Cs₂CdGe₃S₈
Band gap: 3.38 eV

cadmium diiodide
Band gap: 3.5 eV